compound	magnetic order (lab-measured)
CrAlGe (TiSi2 type)	ferromagnetic
Y2Co7B3 (P6/mmm)	ferromagnetic
Cu2MnSn	ferromagnetic
Fe9S10 (hexagonal pyrrhotite, below about 200 C, ferrimagnetic above)	antiferromagnetic
CoV2O4 (spinel)	ferrimagnetic
MnBi2Te4 (A-type, ferromagnetic within each septuple layer)	antiferromagnetic
Ho (conical, helical base plane)	ferromagnetic
Nd0.5Sr0.5MnO3 (perovskite, CE-type, charge-ordered)	antiferromagnetic
Rh0.4Co1.6MnSn (Fm-3m, L2_1 Heusler)	ferromagnetic
CeRhSi3 (I4mm, BaNiSn3 type)	antiferromagnetic
Fe(OH)SO4	antiferromagnetic
DyCu3Fe4O12 (perovskite)	ferrimagnetic
Fe3Al (ordered intermetallic)	ferromagnetic
MnSe2 (Pa-3, pyrite, 4.2 K)	antiferromagnetic
SrRuO3 (orthorhombic perovskite)	ferromagnetic
Bi7Mn3.73Ti2.25O21 (film)	ferromagnetic
Sr2LaFe3O9 (perovskite, charge disproportionated insulating state)	antiferromagnetic
MnWO4 (huebnerite)	antiferromagnetic
DyB2C2 (coexists with antiferroquadrupolar order)	antiferromagnetic
Dy (below 85 K; helical antiferromagnetic from 85 to 179 K)	ferromagnetic
K2MnF4 (tetragonal)	antiferromagnetic
GdRu2 (P63/mmc, C14 Laves)	ferromagnetic
Fe4Se5 (Fe-vacancy-ordered √5×√5×1 superstructure, insulating)	antiferromagnetic
NH4MnF3 (powder, G-type, 4.2 K)	antiferromagnetic